Experimental results

## FeCr2O4
Experimental results
density: 5.088 g/cm³

## InF2
Experimental results
density: 6.1 g/cm³

## Nd2Te3 (I-43d, Th3P4-defect structure)
Experimental results
density: 7.09 g/cm³

## (NH4)2SnBr6 (cubic, 298 K)
Experimental results
density: 3.5 g/cm³